Laboratory data

compound, source, cohesive energy [eV per atom]
In2O3, experimental, 4.49
"I (heat of atomization at 300 K or melting point, whichever lower)", experimental, 1.13
TiS2, experimental, 4.94
"Cu (Fm-3m, fcc)", experimental, 3.544
Cr (bcc), experimental, 4.1
"Si (diamond, activation energy of sublimation, from vapour pressure against temperature)", experimental, 4.5
"C (Fd-3m, diamond, 0 K)", experimental, 7.43
GaF3, experimental, 4.35
Au, experimental, 3.569
"Xe (solid, heat of sublimation at 0 K, 0 K)", experimental, 0.1639
"I (enthalpy of formation of gaseous atoms at 298 K, 298 K)", experimental, 1.11
ZrF4, experimental, 5.85
Co (sublimation energy), experimental, 4.4
"Pb (heat of sublimation at 298 K, 298 K)", experimental, 2.03
Cr (sublimation energy), experimental, 4.03
"NaCl (per NaCl pair, from experimental lattice energy, ionization energy and electron affinity)", experimental, 3.3
ZnF2, experimental, 3.63
TiO2, experimental, 6.62
Al, experimental, 3.4
Fe (α), experimental, 4.29
Y2S3, experimental, 5.91
"AlAs (F-43m, zincblende)", experimental, 4
"MnO (Fm-3m, rock-salt)", experimental, 4.75
Na2Te, experimental, 2.52